formula	thermal conductivity (lab-measured) [W/(m K)]
Bi (in the basal plane, 298 K)	9
ZnO (P63mc, polycrystal, wurtzite, fully dense, 1073 K)	5
Ta (1500 K)	62.2
SiO2 (amorphous, 293 K)	1.15